Na2Ti2O5 (incongruent) was studied experimentally, and its melting point equals 1258 K.
As measured, PbBr2 is found to have a melting point of 646.15 K.